{"formula": "CaAl4O7 (298 K)", "source": "lab-measured", "formation enthalpy [kJ/mol]": -3994}
{"formula": "LaSn3 (Pm-3m, AuCu3 type, 298 K)", "source": "lab-measured", "formation enthalpy [kJ/mol]": -253}
{"formula": "YC2 (tetragonal, 298 K)", "source": "lab-measured", "formation enthalpy [kJ/mol]": -113}
{"formula": "ZnF2 (298 K)", "source": "lab-measured", "formation enthalpy [kJ/mol]": -764}
{"formula": "PdCl2 (298 K)", "source": "lab-measured", "formation enthalpy [kJ/mol]": -190}
{"formula": "YCl3 (298 K)", "source": "lab-measured", "formation enthalpy [kJ/mol]": -935.9}
{"formula": "K4Fe(CN)6 (298 K)", "source": "lab-measured", "formation enthalpy [kJ/mol]": -594.1}
{"formula": "CuCl (298.16 K)", "source": "lab-measured", "formation enthalpy [kJ/mol]": -136}